Experimental results

Experiment gives Al2O3 an optical gap of 8.3 eV.
Experiments find that SnS (Pnma, film, orthorhombic, direct transition, SILAR film, slightly S-rich, Tauc plot) has an optical gap of 1.7 eV.